Pb (heat of sublimation, 298 K) by measurement -> cohesive energy 46 kcal/mol
Au (enthalpy of formation of gaseous atoms, 298 K) by measurement -> cohesive energy 87 kcal/mol
V (heat of sublimation at 25 C, 298 K) by measurement -> cohesive energy 120 kcal/mol
Zr (heat of sublimation to atoms at 25 C, 298 K) by measurement -> cohesive energy 146 kcal/mol
Sc (heat of sublimation, 298 K) by measurement -> cohesive energy 93 kcal/mol
K (heat of formation of gaseous atoms) by measurement -> cohesive energy 21 kcal/mol
Ho by measurement -> cohesive energy 72 kcal/mol
Ta (atomization enthalpy at 298 K, 298 K) by measurement -> cohesive energy 187 kcal/mol
Ti (heat of sublimation at 298 K, 298 K) by measurement -> cohesive energy 113 kcal/mol
Sn (corrected to 0 K, 0 K) by measurement -> cohesive energy 76 kcal/mol
Na (heat of sublimation, approximate) by measurement -> cohesive energy 26 kcal/mol
As (heat of sublimation to free atoms, 298 K) by measurement -> cohesive energy 67 kcal/mol
S (heat of atomization from standard state, 298 K) by measurement -> cohesive energy 66 kcal/mol
Ag (enthalpy of formation of gaseous atoms, 298 K) by measurement -> cohesive energy 68 kcal/mol
Ir (300 K) by measurement -> cohesive energy 159 kcal/mol
Cd by measurement -> cohesive energy 27 kcal/mol
Yb (enthalpy of atomization at 298 K, 298 K) by measurement -> cohesive energy 36 kcal/mol
Li (enthalpy of atomisation at 298 K, 298 K) by measurement -> cohesive energy 38 kcal/mol
Ar (solid, heat of atomization of the solid at its melting point) by measurement -> cohesive energy 1.8 kcal/mol
La (sublimation energy, 0 K) by measurement -> cohesive energy 99 kcal/mol
Ga (heat of vaporization to atoms) by measurement -> cohesive energy 66 kcal/mol
Ir (heat of atomization) by measurement -> cohesive energy 160 kcal/mol
CdCl2 (298 K) by measurement -> cohesive energy 178 kcal/mol
CdTe (ZnS type, atomization enthalpy at 298 K, 298 K) by measurement -> cohesive energy 99 kcal/mol
Zn (P63/mmc, hcp, heat of sublimation) by measurement -> cohesive energy 31 kcal/mol
Rb (heat of atomization) by measurement -> cohesive energy 20 kcal/mol
Rb (heat of sublimation at 0 K, 0 K) by measurement -> cohesive energy 20 kcal/mol
Ti (heat of formation of gaseous atoms) by measurement -> cohesive energy 113 kcal/mol
Al (heat of sublimation at 25 C, 298 K) by measurement -> cohesive energy 77 kcal/mol
Sn (heat of sublimation to atoms at 25 C, 298 K) by measurement -> cohesive energy 72 kcal/mol
Mg (heat of atomization at 25 C, 298 K) by measurement -> cohesive energy 35 kcal/mol
Hf (heat of sublimation to monatomic gas at 298 K, 298 K) by measurement -> cohesive energy 148 kcal/mol